Measured properties

compound & method & Néel temperature [K] \\
\hline
YbPd (Pm-3m, polycrystal, CsCl-type, zero field; further first-order magnetic transition at 0.6 K) & experiment & 1.9 \\
K2MnF4 (I4/mmm, K2NiF4 type) & experiment & 42 \\
PtMn (P4/mmm, L1_0) & experiment & 975 \\
GdSr2RuCu2O8 (powder) & experiment & 136 \\
PuF3 & experiment & 9 \\
Fe0.47Zn0.53F2 & experiment & 36.4 \\
FeSb2O4 & experiment & 46 \\
GdB4 (approximate) & experiment & 41 \\
YbMn2Si2 & experiment & 513 \\
PrFeO3 (perovskite) & experiment & 707 \\
Ca5Ir3O12 & experiment & 10 \\
MnSeO4 (Pnma, β, ZnSO4 type) & experiment & 30 \\
Mn3O(SeO3)3 (upper transition, approximate; second AFM transition near 4.5 K) & experiment & 45 \\
(CuCl0.95Br0.05)LaNb2O7 & experiment & 7 \\
Er0.9Tb0.1 (basal-plane helix orders first) & experiment & 97 \\
TbMnO3 (Pnma, orthorhombic perovskite, onset of sinusoidal spin-density wave along b) & experiment & 41 \\